Laboratory data

[lab-measured] Ga2Se3 (α (or δ), 50 g load): Vickers hardness = 3.6 GPa
[lab-measured] La (P63/mmc, α, as cast, 298 K): Vickers hardness = 0.36 GPa
[lab-measured] SiC: Vickers hardness = 25 GPa
[lab-measured] LaB6 (load 490 mN): Vickers hardness = 26 GPa
[lab-measured] Si (Fd-3m, diamond cubic, 297 K): Vickers hardness = 10 GPa
[lab-measured] Pr (hexagonal): Vickers hardness = 0.4 GPa
[lab-measured] Si3N4 (ceramic, HIP-sintered with Al2O3 and Y2O3 additives): Vickers hardness = 14 GPa
[lab-measured] Al (approximate, 298 K): Vickers hardness = 0.3 GPa
[lab-measured] Nd0.01Ce0.08Zr0.91O1.995 (ceramic, tetragonal, 99.5% dense): Vickers hardness = 8.4 GPa
[lab-measured] Ga2Se3 (α, 50 g load): Vickers hardness = 3.2 GPa
[lab-measured] LiF ((001) face, loads 50-600 N): Vickers hardness = 0.8 GPa
[lab-measured] Pu (α, 298 K): Vickers hardness = 2.5 GPa
[lab-measured] Al2O3 (sapphire, synthetic sapphire, along c): Vickers hardness = 17 GPa
[lab-measured] V4AlC3 (polycrystal, 99% dense, spark plasma sintered, VC and Al2O3 side-products): Vickers hardness = 6.7 GPa
[lab-measured] TiC: Vickers hardness = 29 GPa
[lab-measured] Al (HV5, 99.8% purity, after 10 dilatometer heating cycles): Vickers hardness = 0.16 GPa